Experimental results

- BaB2O4 (at 1313 nm, d22): second-harmonic coefficient (measured) 1.9 pm/V
- Zn3AgInS5 (at 1064 nm, hexagonal, d31, magnitude, sign undetermined): second-harmonic coefficient (measured) 7.2 pm/V
- GaN (d31 = d15, sign may not be determined): second-harmonic coefficient (measured) 2.7 pm/V
- GaAs (at 1533 nm, d132): second-harmonic coefficient (measured) 119 pm/V
- Ag3AsS3 (R3c, at 10600 nm, proustite, d22, absolute value, measured relative to GaAs d36): second-harmonic coefficient (measured) 17 pm/V
- CuI (F-43m, at 1064 nm, zincblende, d14): second-harmonic coefficient (measured) -4 pm/V
- ZnO (d33): second-harmonic coefficient (measured) 6.5 pm/V
- LiTaO3 (at 1064 nm, d31, absolute value): second-harmonic coefficient (measured) 0.85 pm/V
- LiIO3 (at 1064 nm, α, d31): second-harmonic coefficient (measured) 5 pm/V
- BiB3O6 (at 1079.5 nm, d21): second-harmonic coefficient (measured) 2.3 pm/V
- KNbO3 (orthorhombic (mm2), d15, fundamental 1064 nm where available): second-harmonic coefficient (measured) -9.2 pm/V